Measured properties

Ce2O3 (La2O3 type, mean M-O distance, for Ce-O) by measurement -> bond length 2.505 Å